Experimental results

By experiment, one obtains for Zn0.7Mg0.15Fe0.15Al2O4 (spinel, tetrahedral Fe2+, 76% component, for Fe, 298 K) a quadrupole splitting of 0.23 mm/s.
Measurements on ZnFe2O4 (Fd-3m, ceramic, franklinite (spinel), precipitates in sintered ZnO, 3% Fe, for Fe, 298 K) yield a quadrupole splitting of 0.48 mm/s.
By experiment, one obtains for Nb40(Ni0.84Fe0.16)60 (amorphous, for Fe) a quadrupole splitting of 0.3 mm/s.
By experiment, one obtains for Sr0.7Nd0.3Fe9.7Co0.3O19 (P63/mmc, powder, magnetoplumbite, 12k site, nominal Fe-deficient composition, for Fe, 298 K) a quadrupole splitting of 0.39 mm/s.